Reported measurements

As measured, Ag3Sn (polycrystal, for Sn, 473 to 673 K) is found to have an activation energy of diffusion of 95.5 kJ/mol.

As measured, Ag0.97Ge0.03 (for Ag, 973 to 1123 K) is found to have an activation energy of diffusion of 190 kJ/mol.

As measured, Al (for Cu) is found to have an activation energy of diffusion of 136 kJ/mol.

Cu (for H) was studied experimentally, and its activation energy of diffusion equals 42 kJ/mol.

As measured, Ca5(PO4)3F (fluorapatite, 3He, synthetic, proton-bombarded, for He) is found to have an activation energy of diffusion of 132 kJ/mol.

As measured, Nb (for Ni, 1261 to 1519 K) is found to have an activation energy of diffusion of 336.7 kJ/mol.

Th (β, 25-220 ppm O, for O, 1713 to 1973 K) was studied experimentally, and its activation energy of diffusion equals 46.1 kJ/mol.

As measured, Ta0.3W0.7 (polycrystal, intrinsic diffusion coefficient, for W, 1573 to 2373 K) is found to have an activation energy of diffusion of 510.8 kJ/mol.

As measured, Na (for Au, 274 to 350 K) is found to have an activation energy of diffusion of 9.25 kJ/mol.

Cu (dilute, for Pt) was studied experimentally, and its activation energy of diffusion equals 233 kJ/mol.

Au (for Sn) was studied experimentally, and its activation energy of diffusion equals 143 kJ/mol.

Ni (for H, 500 to 1000 K) was studied experimentally, and its activation energy of diffusion equals 39.48 kJ/mol.

Eu (for Eu) was studied experimentally, and its activation energy of diffusion equals 144 kJ/mol.

Al0.6873Zn0.3127 (polycrystal, for Zn, 585 to 782 K) was studied experimentally, and its activation energy of diffusion equals 105.67 kJ/mol.

As measured, Nb0.196Ti0.804 (polycrystal, for Nb, 1223 to 1784 K) is found to have an activation energy of diffusion of 198.2 kJ/mol.

Nb31Co69 (Fd-3m, C15 Laves, for Co) was studied experimentally, and its activation energy of diffusion equals 295 kJ/mol.